When ZnSnAs2 (F-43m, sphalerite, approximate; high-temperature form, 298 K) is measured, the band gap is 0.7 eV.